As measured, SiO2 (amorphous, glass, 400 K) is found to have a linear thermal expansion coefficient of 0.55 10⁻⁶/K.
As measured, SiC (mean, 293 to 973 K) is found to have a linear thermal expansion coefficient of 4.7 10⁻⁶/K.